Measured properties

- SiC (6H, along c): linear thermal expansion coefficient (experimental) 4.7 10⁻⁶/K
- W (298 to 2773 K): linear thermal expansion coefficient (experimental) 5.86 10⁻⁶/K
- InSb (I, 200 K): linear thermal expansion coefficient (experimental) 4.43 10⁻⁶/K
- Bi1.5Y0.5O3 (ceramic, δ, fcc fluorite-like, approximate, below the transition at about 890 K): linear thermal expansion coefficient (experimental) 13 10⁻⁶/K
- SiO2 (P42/mnm, stishovite, mean, up to 400 C, along a): linear thermal expansion coefficient (experimental) 7.5 10⁻⁶/K
- Os (in the basal plane, 723 K): linear thermal expansion coefficient (experimental) 5.3 10⁻⁶/K
- Ir (90 to 292 K): linear thermal expansion coefficient (experimental) 5.71 10⁻⁶/K
- GaP (F-43m, sphalerite, 300 K): linear thermal expansion coefficient (experimental) 5.3 10⁻⁶/K
- Fe (298 K): linear thermal expansion coefficient (experimental) 12.3 10⁻⁶/K
- Fe: linear thermal expansion coefficient (experimental) 11.82 10⁻⁶/K
- Se (in the basal plane, 293 to 333 K): linear thermal expansion coefficient (experimental) 74.1 10⁻⁶/K
- ZrV2O7 (cubic, high-temperature 1x1x1, above 375 K, approximate): linear thermal expansion coefficient (experimental) -4.5 10⁻⁶/K
- ZnS (hexagonal, 200 K): linear thermal expansion coefficient (experimental) 5 10⁻⁶/K
- LiIO3 (α, along c, 295 K): linear thermal expansion coefficient (experimental) 46.1 10⁻⁶/K
- Al2TiO5 (average value, mean over a temperature range): linear thermal expansion coefficient (experimental) 9.7 10⁻⁶/K
- Mg (typical commercial-purity value): linear thermal expansion coefficient (experimental) 25 10⁻⁶/K
- Al2O3 (R-3c, sapphire): linear thermal expansion coefficient (experimental) 6.2 10⁻⁶/K
- B (658 K): linear thermal expansion coefficient (experimental) 8.3 10⁻⁶/K
- CoSi (293 to 1073 K): linear thermal expansion coefficient (experimental) 11.1 10⁻⁶/K
- Cu (99.9+ purity): linear thermal expansion coefficient (experimental) 17 10⁻⁶/K
- Al2O3 (along c, 273 to 400 K): linear thermal expansion coefficient (experimental) 6.26 10⁻⁶/K
- Fe (600 K): linear thermal expansion coefficient (experimental) 15.5 10⁻⁶/K
- TiO2 (along c, 1273 K): linear thermal expansion coefficient (experimental) 11.4 10⁻⁶/K
- H2O (ice, typical value): linear thermal expansion coefficient (experimental) 55.1 10⁻⁶/K
- ThC (Fm-3m, NaCl type, 298 to 1773 K): linear thermal expansion coefficient (experimental) 5.8 10⁻⁶/K
- LaAlO3 (pseudocubic perovskite): linear thermal expansion coefficient (experimental) 10 10⁻⁶/K
- W (certified reference material, 200 K): linear thermal expansion coefficient (experimental) 4.1 10⁻⁶/K
- Be (along c, 273 to 293 K): linear thermal expansion coefficient (experimental) 8.59 10⁻⁶/K
- HfB2 (300 to 1300 K): linear thermal expansion coefficient (experimental) 6.3 10⁻⁶/K
- La3Ga5.5Nb0.5O14 (langanite, along c): linear thermal expansion coefficient (experimental) 5.06 10⁻⁶/K
- Al2O3 (ceramic, 99.5% pure substrate ceramic, 298 to 773 K): linear thermal expansion coefficient (experimental) 7.5 10⁻⁶/K
- Fe2O3 (R-3c, hematite, along c, 313 K): linear thermal expansion coefficient (experimental) 8.29 10⁻⁶/K